{"formula": "TlAg2Au3Sb10S10 (at 400 nm, criddleite, R2, higher reflectance of anisotropic section)", "source": "measured", "reflectance [%]": 41.8}
{"formula": "MoS2 (at 640 nm, molybdenite, R2, higher of two polarisations)", "source": "measured", "reflectance [%]": 45.7}
{"formula": "InP (at 206.6 nm, derived from measured dielectric function)", "source": "measured", "reflectance [%]": 46.1}
{"formula": "Bi2Se3 (guanajuatite, polished ore mineral, visible light, rounded)", "source": "measured", "reflectance [%]": 55}